The bandgap is 0 eV for La2Au3Sn6 and 2.47 eV for CsInSn2S6.